Laboratory data

- YFe2 (crystalline compound, not amorphous): magnetic order (lab-measured) ferromagnetic
- YbAs: magnetic order (lab-measured) antiferromagnetic
- FePd (ordered alloy): magnetic order (lab-measured) ferromagnetic
- SrFe2As2 (spin-density wave, orthorhombic below the transition): magnetic order (lab-measured) antiferromagnetic
- Tm3Fe5O12 (amorphous): magnetic order (lab-measured) antiferromagnetic
- La0.67Sr0.33Mn0.95Sn0.05O3 (film): magnetic order (lab-measured) ferromagnetic
- DyFeO3 (orthoferrite): magnetic order (lab-measured) antiferromagnetic
- Fe2O3 (R-3c, hematite, spins canted in c-plane above Morin transition near 260 K): magnetic order (lab-measured) antiferromagnetic
- AgCrS2 (rhombohedral): magnetic order (lab-measured) antiferromagnetic
- V4O7 (Magnéli, triclinic): magnetic order (lab-measured) antiferromagnetic
- YMnO3: magnetic order (lab-measured) antiferromagnetic
- Rb2NiF4 (uniaxial (Ising)): magnetic order (lab-measured) antiferromagnetic
- ErCoAl (P63/mmc, MgZn2 type, 4.2 K): magnetic order (lab-measured) ferromagnetic
- CoO (rocksalt, spins ferromagnetic in (111) planes, adjacent planes antiparallel): magnetic order (lab-measured) antiferromagnetic
- Fe0.40Ni0.40B0.20 (amorphous): magnetic order (lab-measured) ferromagnetic
- Mn3ZnN (antiperovskite): magnetic order (lab-measured) antiferromagnetic
- LiNiPO4 (olivine): magnetic order (lab-measured) antiferromagnetic
- GdNi2Fe2B (as-cast, 1/4/1 phase as majority constituent): magnetic order (lab-measured) ferrimagnetic
- CrFe2Se4: magnetic order (lab-measured) ferrimagnetic
- Bi0.9Y0.1CrO3 (Pnma, orthorhombic perovskite, with weak ferromagnetism): magnetic order (lab-measured) antiferromagnetic
- Cr (modulated by long-period spin density wave): magnetic order (lab-measured) antiferromagnetic
- Ce3Al11 (modulated moment): magnetic order (lab-measured) antiferromagnetic
- InMnO3 (hexagonal): magnetic order (lab-measured) antiferromagnetic
- Fe2O3 (hematite (α), weakly ferromagnetic above about -10 C): magnetic order (lab-measured) antiferromagnetic